## Ni (measured parallel to field, saturation, 300 K)
Measured results
saturation magnetostriction: -36 10⁻⁶

## Fe81Ga19 (polycrystal, doped with 0.05 at% Tb, directionally solidified)
Measured results
saturation magnetostriction: 387 10⁻⁶

## Fe (Im-3m, bcc (α), along [111], 298 K)
Measured results
saturation magnetostriction: -21 10⁻⁶

## NiFe2O4 (spinel, approximate value, along [100])
Measured results
saturation magnetostriction: -50 10⁻⁶

## Ni97.5Co0.5Mo1.85 (polycrystal, 290 K)
Measured results
saturation magnetostriction: -22 10⁻⁶

## Er3Fe5O12 (garnet, along [111], 298 K)
Measured results
saturation magnetostriction: -4.9 10⁻⁶

## Co0.8Fe2.2O4 (along [111])
Measured results
saturation magnetostriction: 110 10⁻⁶

## Fe (bcc, along [100])
Measured results
saturation magnetostriction: 20 10⁻⁶

## Ni87.0Co0.5Al12.5 (polycrystal, 90 K)
Measured results
saturation magnetostriction: -8 10⁻⁶

## Fe0.87Ga0.13 (along [111], 298 K)
Measured results
saturation magnetostriction: -16 10⁻⁶

## Yb3Fe5O12 (Ia-3d, garnet, along [111], 78 K)
Measured results
saturation magnetostriction: -14 10⁻⁶

## Fe0.942Si0.058 (bcc, along [111])
Measured results
saturation magnetostriction: -5 10⁻⁶

## Gd3Fe5O12 (Ia-3d, garnet, along [111], 298 K)
Measured results
saturation magnetostriction: -3.1 10⁻⁶

## Fe0.412Ni0.588 (polycrystal, at 1050 Oe)
Measured results
saturation magnetostriction: 25 10⁻⁶

## Ni95.6Co0.8W3.35 (polycrystal, 290 K)
Measured results
saturation magnetostriction: -12 10⁻⁶

## FeNi3 (along [100])
Measured results
saturation magnetostriction: 13 10⁻⁶

## Y3Fe3.66Ga1.34O12 (along [111], 300 K)
Measured results
saturation magnetostriction: -0.2 10⁻⁶

## Y3Fe4.2Ga0.8O12 (garnet, along [100], 77 K)
Measured results
saturation magnetostriction: -1 10⁻⁶

## Fe0.976Ti0.024 (along [100], 293 K)
Measured results
saturation magnetostriction: 15 10⁻⁶

## Fe0.938Si0.062
Measured results
saturation magnetostriction: 9 10⁻⁶

## Co0.8Fe2.1O4 (along [111], 298 K)
Measured results
saturation magnetostriction: 45 10⁻⁶

## Ni (polycrystal, 99.9% Ni)
Measured results
saturation magnetostriction: -33 10⁻⁶

## Y3Fe4.81Al0.19O12 (garnet, along [100], 77 K)
Measured results
saturation magnetostriction: -1.4 10⁻⁶

## Ni83.3Co0.8Mn13.7 (polycrystal, slowly cooled, ordered, 290 K)
Measured results
saturation magnetostriction: -0.6 10⁻⁶

## Ni89.5Co1.0Si9.2 (polycrystal, 90 K)
Measured results
saturation magnetostriction: -7 10⁻⁶

## Ho3Fe5O12 (along [100], 298 K)
Measured results
saturation magnetostriction: -6 10⁻⁶

## Fe78Cr5B17 (amorphous, melt-spun metallic glass, 298 K)
Measured results
saturation magnetostriction: 13 10⁻⁶

## Fe80P13C7 (amorphous)
Measured results
saturation magnetostriction: 31 10⁻⁶

## Ni82Fe18 (film, 100 Å thick)
Measured results
saturation magnetostriction: -0.1 10⁻⁶

## Fe3O4 (Fd-3m, magnetite, inverse spinel, along [110], 298 K)
Measured results
saturation magnetostriction: 57 10⁻⁶

## Fe2.44Ti0.56O4 (titanomagnetite, along [100], 290 K)
Measured results
saturation magnetostriction: 170 10⁻⁶

## Fe86.8Ga13.2 (value is (3/2) lambda100, not lambda100, along [100], 298 K)
Measured results
saturation magnetostriction: 210 10⁻⁶